Laboratory data

compound, source, reflectance [%]
Pb (at 200 nm), experimental, 25
W (at 589 nm), experimental, 54
"RuS2 (Pa-3, at 700 nm, laurite)", experimental, 36
"Ag3AsS3 (R3c, at 546 nm, proustite, R1, lower of two polarised reflectances, in air)", experimental, 24
"SiC ((0001) face, at 14500 nm, approximate)", experimental, 52
"CuS (P63/mmc, at 420 nm, covellite, minimum)", experimental, 16
"Ni3Bi2S2 (at 546 nm, parkerite, in air, polished section, maximum (Rg) vibration direction)", experimental, 47
"CuBiS2 (Pnma, at 640 nm, emplectite, R1, lower polarised reflectance)", experimental, 38
"PdBi (at 700 nm, sobolevskite, R2, higher reflectance of anisotropic grain)", experimental, 68
Al (at 10000 nm), experimental, 99
"Cu3Se2 (P-421m, at 700 nm, umangite, R2 of bireflectance pair)", experimental, 19
"PbCuAsS3 (at 481 nm, seligmannite, natural mineral, As partly replaced by Sb, greatest principal value)", experimental, 34
"PtSn (P63/mmc, at 580 nm, niggliite, R2, higher of two polarisations, natural mineral)", experimental, 60
"Rh (film, at 220 nm, fresh vacuum-evaporated surface)", experimental, 58
"Pb2Bi2S5 (at 546 nm, cosalite, R1, lower principal reflectance, natural mineral)", experimental, 41
TiN0.6C0.4 (at 400 nm), experimental, 35
Ge (at 413 nm), experimental, 46
"Bi (R-3m, green light, mean over orientations)", experimental, 68
"Rh (at 2000 nm, polished, near-normal incidence)", experimental, 91
"FeTiO3 (R-3, at 400 nm, ilmenite, mean over natural grains, unpolarised, in air)", experimental, 20
"Sb2S3 (at 470 nm, stibnite, least principal value)", experimental, 32
"Ag4Pd3Te4 (at 400 nm, sopcheite, R2 of anisotropic polished section)", experimental, 39
"NiS2 (Pa-3, at 580 nm, vaesite)", experimental, 32
"Rh (film, at 2000 nm, evaporated on glass, 293 K)", experimental, 91
Mo (at 10600 nm), experimental, 98
"Pb9As4S15 (at 546 nm, gratonite, in air, along c)", experimental, 36
"Au (film, at 5000 nm, typical mirror coating on glass)", experimental, 98
"FeAs2 (at 600 nm, löllingite, minimum)", experimental, 51
"PbF2 (at 72000 nm, reststrahlen peak maximum, 298 K)", experimental, 86
"FeS (hexagonal, orange light, crystal in cement clinker)", experimental, 37
"Rh (film, at 10000 nm, electroplated, approximate wavelength)", experimental, 95
"Ag0.75Al0.25 (film, at 490 nm, β, 298 K)", experimental, 61